GaN (d31 = d15, sign may not be determined) | experimental | second-harmonic coefficient 2.66 pm/V
KNbO3 (at 1064 nm, d15) | experimental | second-harmonic coefficient 11.5 pm/V
KNbO3 (orthorhombic, d33) | experimental | second-harmonic coefficient -20.6 pm/V
GaAs (F-43m, at 4000 nm, zincblende, d14, near 4 um) | experimental | second-harmonic coefficient 94 pm/V
LiNbO3 (at 1313 nm, d33, absolute value, doped 5 mol% MgO) | experimental | second-harmonic coefficient 20.3 pm/V
KIO2F2 (at 1064 nm, d15) | experimental | second-harmonic coefficient 0.49 pm/V
CuBr (F-43m, at 1064 nm, zincblende, d14) | experimental | second-harmonic coefficient -6.85 pm/V
BeO (at 1064.2 nm, hexagonal, d31) | experimental | second-harmonic coefficient 0.17 pm/V
TeO2 (P41212, at 659 nm, α, d14, resonant with absorption edge) | experimental | second-harmonic coefficient 4.32 pm/V
ZnGeP2 (at 10600 nm, d36) | experimental | second-harmonic coefficient 75.4 pm/V
KH2PO4 (d14) | experimental | second-harmonic coefficient 0.503 pm/V
Zn5AgInS7 (at 1064 nm, hexagonal, d31, magnitude, sign undetermined) | experimental | second-harmonic coefficient 9.22 pm/V
InAs (at 1058 nm, d14) | experimental | second-harmonic coefficient 364 pm/V
CsH2AsO4 (at 1064 nm, tetragonal, d36) | experimental | second-harmonic coefficient 0.402 pm/V
PbNb4O11 (at 1064.2 nm, d15) | experimental | second-harmonic coefficient 6.7 pm/V
KH2PO4 (at 694.3 nm, orthorhombic, d15, phase below -150 C, relative to tetragonal KDP d36) | experimental | second-harmonic coefficient 0.5 pm/V
LiNbO3 (d22, congruent composition) | experimental | second-harmonic coefficient 2.3 pm/V
AgGaS2 (at 10600 nm, d36, measured relative to GaAs d36) | experimental | second-harmonic coefficient 12.5 pm/V
LiB3O5 (at 1064 nm, d333 (d33)) | experimental | second-harmonic coefficient 0.04 pm/V
KH2PO4 (d36) | experimental | second-harmonic coefficient 0.42 pm/V
InPS4 (at 1064 nm, tetragonal, d36) | experimental | second-harmonic coefficient 20.5 pm/V
KNbO3 (at 1064 nm, d31, axes XYZ = b,a,c) | experimental | second-harmonic coefficient -11.9 pm/V
KH2PO4 (at 1000 nm, d14) | experimental | second-harmonic coefficient 0.49 pm/V
KH2AsO4 (at 1060 nm, tetragonal, class -42m, d36) | experimental | second-harmonic coefficient 0.43 pm/V